La₇Ni₃ is a metallic conductor, and has no gap. Cu0.8Ni0.2 has no gap: it is a metal.